Reported measurements

SiO2 (quartz) | experimental | piezoelectric coefficient d11 -2.12 pC/N
SiO2 (quartz, X-cut plate, thickness direction) | experimental | piezoelectric coefficient d11 2.3 pC/N
SiO2 (quartz, along the piezoelectric axis) | experimental | piezoelectric coefficient d11 2.2 pC/N
SiO2 (α-quartz, right-handed quartz, 298 K) | experimental | piezoelectric coefficient d11 2.31 pC/N
HgS (α (cinnabar)) | experimental | piezoelectric coefficient d11 19.1 pC/N
SiO2 (α-quartz) | experimental | piezoelectric coefficient d11 -2.25 pC/N
SiO2 (quartz, X-cut, magnitude only, approximate, 298 K) | experimental | piezoelectric coefficient d11 2.3 pC/N
SiO2 (quartz, left-handed quartz; sign negative for right-handed) | experimental | piezoelectric coefficient d11 2.31 pC/N